composition & method & thermal conductivity [W/(m K)] \\
\hline
VSi2 (1600 K) & experiment & 25 \\
AlN (ceramic, translucent high-conductivity commercial grade) & experiment & 260 \\
Al6Si2O13 (ceramic, mullite, typical value) & experiment & 5 \\
Al2O3 (ceramic, 99.9% pure, 373 K) & experiment & 23 \\
Ba (300 K) & experiment & 20 \\
Si0.7Ge0.3 (n-type, doped thermoelectric alloy, 300 K) & experiment & 4.6 \\
NaCl (polycrystal, rock salt pressed at 8000 atm, 83 K) & experiment & 18 \\
(BiS)1.2(TiS2)2 (misfit layered, lattice part, in the basal plane, 770 K) & experiment & 0.3 \\
CeO2 (ceramic, typical insulator ceramic, specific gravity 7.0, 298 K) & experiment & 12 \\
SiO (film, 298 K) & experiment & 1.5 \\
HgCl2 (sample pressed at 8000 atm, 83 K) & experiment & 1.7 \\
Al (commercial 99.5% Al conductor grade) & experiment & 220 \\
SiO2 (quartz, approximate value, in the basal plane) & experiment & 6.7 \\
Ti2AlN (lattice part, Wiedemann-Franz electronic part subtracted; defective sample, 298 K) & experiment & 11 \\
Sm (from fitted correlation, 600 K) & experiment & 14 \\
W (573 K) & experiment & 141 \\
SiC (ceramic, 1073 K) & experiment & 50 \\
LiCaAlF6 (P-31c, lightly Cr-doped, along c) & experiment & 5.1 \\
PbSe (6.4e+17 carriers per cm³, n-type, Cu doped, 300 K) & experiment & 1.8 \\
TiC (ceramic, cubic, 1400 K) & experiment & 43 \\
Fe (ingot iron, 293 K) & experiment & 73 \\
PbTe (lattice part, 750 K) & experiment & 0.8 \\
Cu (291 K) & experiment & 373 \\
Al2O3 (R-3c, ceramic, corundum, sintered corundum, 293 K) & experiment & 20 \\